Nb3Au is a metallic conductor, and has no gap. Ti75Nb25 is a metallic conductor, and has no gap.